Laboratory data

- Li0.875Ni0.8Co0.15Al0.05O2 (layered, approximate, for Li, 298 K): diffusion coefficient (experimental) 4e-10 cm²/s
- Pt (14.9 at% Ni initial concentration, for Ni, 1514 K): diffusion coefficient (experimental) 4.8e-10 cm²/s
- Si (effective coefficient, for Au, 1429 K): diffusion coefficient (experimental) 1e-08 cm²/s
- UO2 (at 0.85 of melting temperature, for O, 2646 K): diffusion coefficient (experimental) 3e-06 cm²/s
- HgTe (interdiffusion, chalcogen saturated, extrapolated to pure compound, for Se, 723 K): diffusion coefficient (experimental) 3e-09 cm²/s
- Co0.311Ni0.656Fe0.033 (fcc, ternary interdiffusion, main coefficient, Fe as solvent, for Co, 1588 K): diffusion coefficient (experimental) 6.1e-10 cm²/s
- Ni (for C, 1073 K): diffusion coefficient (experimental) 1.6e-08 cm²/s
- CdTe (approximate, temperature-independent region, Te-rich, for In, 473 to 573 K): diffusion coefficient (experimental) 2e-13 cm²/s
- Si (amorphous, film, hydrogenated a-Si:H, glow discharge deposited, for Fe, 623 K): diffusion coefficient (experimental) 1e-17 cm²/s
- Hg2Cl2 (mean value, assuming concentration-independent diffusion, for Br, 625.65 K): diffusion coefficient (experimental) 4.5e-11 cm²/s
- CdTe (approximate, for Li, 573 K): diffusion coefficient (experimental) 1.5e-10 cm²/s
- Fe4N (self-diffusion, for N, 777 K): diffusion coefficient (experimental) 3.2e-12 cm²/s
- Si (effective value, highly dislocated (plastically deformed) Si, for Au, 1427 K): diffusion coefficient (experimental) 5e-07 cm²/s
- La0.65Sr0.35MnO3 (tracer diffusion coefficient D*, for O, 1173 K): diffusion coefficient (experimental) 4e-14 cm²/s
- Ag2S (α, for Ag, 673 K): diffusion coefficient (experimental) 2e-05 cm²/s
- Cu9S5 (low-temperature digenite, for Cu, 303 K): diffusion coefficient (experimental) 1.5e-11 cm²/s